Ni (150 K) | lab-measured | linear thermal expansion coefficient 9.65 10⁻⁶/K
Cu (Fm-3m, fcc, 273 to 1273 K) | lab-measured | linear thermal expansion coefficient 20.3 10⁻⁶/K
Cr7C3 (film, CVD coating, 298 K) | lab-measured | linear thermal expansion coefficient 10 10⁻⁶/K
Pu (polycrystal, γ, high-purity sample, on heating, 493 to 553 K) | lab-measured | linear thermal expansion coefficient 35 10⁻⁶/K
CoCrFeMnNi (fcc, 300 K) | lab-measured | linear thermal expansion coefficient 15 10⁻⁶/K
Ir (polycrystal, 90 to 292 K) | lab-measured | linear thermal expansion coefficient 5.7 10⁻⁶/K
Al2O3 (sapphire, in the basal plane, 500 K) | lab-measured | linear thermal expansion coefficient 7.4 10⁻⁶/K
Se (polycrystal, 195 to 292 K) | lab-measured | linear thermal expansion coefficient 20.3 10⁻⁶/K
La0.7Ca0.3CrO3 (perovskite, in air, oxygen content 3-delta, 570 to 1270 K) | lab-measured | linear thermal expansion coefficient 11.5 10⁻⁶/K
Al2O3 (ceramic, hot pressed, approximate) | lab-measured | linear thermal expansion coefficient 8 10⁻⁶/K
HfC (ceramic, mean up to the stated temperature) | lab-measured | linear thermal expansion coefficient 6.3 10⁻⁶/K
Pt (123 K) | lab-measured | linear thermal expansion coefficient 7.4 10⁻⁶/K
Al2O3 (R-3c, ceramic, corundum, 99.7 wt% alumina, commercial substrate, 298 to 1073 K) | lab-measured | linear thermal expansion coefficient 7.8 10⁻⁶/K
Li (273 to 453 K) | lab-measured | linear thermal expansion coefficient 55 10⁻⁶/K
Fe (γ, 1200 K) | lab-measured | linear thermal expansion coefficient 21.4 10⁻⁶/K
Fe2(MoO4)3 (orthorhombic Sc2(WO4)3 type, along c, 823 to 1023 K) | lab-measured | linear thermal expansion coefficient -0.7 10⁻⁶/K
Al (99.5% commercial purity) | lab-measured | linear thermal expansion coefficient 24 10⁻⁶/K
C (cubic, 293 to 1073 K) | lab-measured | linear thermal expansion coefficient 3.2 10⁻⁶/K
C (Fd-3m, diamond) | lab-measured | linear thermal expansion coefficient 1.1 10⁻⁶/K
Mg2SiO4 (Pnma, ceramic, forsterite) | lab-measured | linear thermal expansion coefficient 9.8 10⁻⁶/K
Si3N4 (ceramic) | lab-measured | linear thermal expansion coefficient 2.53 10⁻⁶/K
Eu (averaged over directions, 300 K) | lab-measured | linear thermal expansion coefficient 34.2 10⁻⁶/K
Fe (373 to 673 K) | lab-measured | linear thermal expansion coefficient 14.27 10⁻⁶/K
Nb2AlC (polycrystal, 211 MAX phase) | lab-measured | linear thermal expansion coefficient 7.5 10⁻⁶/K